Values from experiment

[experimental] CsI (at 2000 nm): refractive index = 1.74
[experimental] SiO2 (at 4200 nm, quartz, in the basal plane, 291 K): refractive index = 1.4569
[experimental] KCe(SO4)2(H2O) (P21/c, at 488 nm, least principal value, 298 K): refractive index = 1.557
[experimental] NaCaB5O9(H2O)8 (P-1, at 589 nm, ulexite, greatest principal value): refractive index = 1.519
[experimental] Si (at 1550 nm, telecom C-band, waveguide material): refractive index = 3.47
[experimental] MnSO4(H2O)1 (at 589 nm, szmikite): refractive index = 1.595
[experimental] TiO2 (film, typical average for coatings): refractive index = 2.3
[experimental] BaSi3Al2O10(H2O)4 (at 589 nm, edingtonite, orthorhombic, least principal value): refractive index = 1.541
[experimental] MgO (approximately 1-5 um wavelength): refractive index = 1.71
[experimental] NaNO3 (at 589 nm, rhombohedral, along c): refractive index = 1.3361
[experimental] MgSO4(H2O) (at 589 nm, kieserite, middle principal value, 298 K): refractive index = 1.535
[experimental] KAu(CN)2 (R-3, at 589 nm, along c): refractive index = 1.6943